Experimental results

In the laboratory, Y (2s, for Y) shows a core-level binding energy of 2370.8 eV.